Measured properties

## Ta (Im-3m, bcc, bulk self-diffusion, for Ta)
Experimental results
diffusion prefactor D0: 0.12 cm²/s

## GaAs (solid Ga2S3 source, active S donors, for S)
Experimental results
diffusion prefactor D0: 240 cm²/s

## SiC (for Cr, 1973 to 2173 K)
Experimental results
diffusion prefactor D0: 0.23 cm²/s

## Zr (Im-3m, polycrystal, β, second of two Arrhenius terms, for Mo, 1173 to 1908 K)
Experimental results
diffusion prefactor D0: 2.6 cm²/s

## Ti0.95V0.05 (polycrystal, for U, 1173 to 1673 K)
Experimental results
diffusion prefactor D0: 0.034 cm²/s

## Ni (for Fe, 1478 to 1669 K)
Experimental results
diffusion prefactor D0: 1 cm²/s

## Zr0.9744Sn0.0256 (for Zr, 1273 to 1523 K)
Experimental results
diffusion prefactor D0: 0.003 cm²/s

## Ni53Sb47 (P63/mmc, B8_2, for Sb, along c)
Experimental results
diffusion prefactor D0: 5.6 cm²/s